Laboratory data

When Ni4B3 (m-Ni4B3, monoclinic) is measured, the Vickers hardness is 1480 kgf/mm². When Pt (99.99%, vacuum annealed 3 h at 1300 C, 1273 K) is measured, the Vickers hardness is 17 kgf/mm².